Laboratory data

compound & method & piezoelectric coefficient e14 [C/m²] \\
\hline
InAs (300 K) & experiment & -0.05 \\
GaSb (F-43m, zinc blende) & experiment & -0.13 \\
AlPO4 & experiment & 0.15 \\
SiO2 (α-quartz) & experiment & 0.04 \\
SiO2 (α-quartz, right-handed, IEEE 1978 convention) & experiment & 0.039 \\